{"formula": "Rb (heat of sublimation of the metal, 298 K)", "source": "lab-measured", "cohesive energy [kcal/mol]": 19.5}